Laboratory data

## Fe0.45Pd0.55 (Fm-3m, A1, disordered)
Experimental results
magnetic order: ferromagnetic

## MnBr2 (low-temperature phase II)
Experimental results
magnetic order: antiferromagnetic

## Zn0.4Mn2.6O4
Experimental results
magnetic order: ferrimagnetic

## Bi0.6Pb0.4Fe0.3Cr0.3Ti0.4O3 (rhombohedral perovskite)
Experimental results
magnetic order: ferrimagnetic

## V4O7 (doped with 1 at.% 57Fe, 4.2 K)
Experimental results
magnetic order: antiferromagnetic

## Gd2Co7B3
Experimental results
magnetic order: ferrimagnetic

## RuSr2GdCu2O8 (Ru-1212, Ru sublattice, with weak ferromagnetism)
Experimental results
magnetic order: antiferromagnetic

## YBa2Cu3O6 (tetragonal, insulating phase, oxygen content 6+x with x < 0.4)
Experimental results
magnetic order: antiferromagnetic